Measurements on Cu (point-contact (transport-like) lambda, free-electron model) yield an electron–phonon coupling constant of 0.24.
Measurements on Be (amorphous, film, amorphous nature disputed, tunnelling) yield an electron–phonon coupling constant of 0.5.